Laboratory data

## MgGeO3 (R-3, polycrystal, ilmenite structure)
Measured results
longitudinal speed of sound: 8 km/s

## ZnS (293 K)
Measured results
longitudinal speed of sound: 5.2 km/s

## Mo
Measured results
longitudinal speed of sound: 6.5 km/s

## GaP
Measured results
longitudinal speed of sound: 6.3 km/s

## CsI (along [111], 293 K)
Measured results
longitudinal speed of sound: 2.2 km/s

## MgSiO3 (R-3, ilmenite, isotropic average from elastic moduli, 298 K)
Measured results
longitudinal speed of sound: 10 km/s

## MnF2 (P42/mnm, polycrystal, rutile)
Measured results
longitudinal speed of sound: 5.7 km/s

## LiI (298 K)
Measured results
longitudinal speed of sound: 2.9 km/s